Experiments find that SiO2 (amorphous, fused quartz, 99.8% silica) has a linear thermal expansion coefficient of 0.55 10⁻⁶/K. Experiments find that Al2O3 (R-3c, ceramic, corundum, 99.9% purity, 313 to 673 K) has a linear thermal expansion coefficient of 7.2 10⁻⁶/K.